Consider SbNbO4, which has a band gap of around 3.1 eV.

Nb2AsC is a metal (E_g = 0 eV).